compound, source, formation enthalpy [kJ/mol]
Fe2C (298 K), measured, 21
"CaAl2Si2O8 (anorthite, 298.15 K)", measured, -4230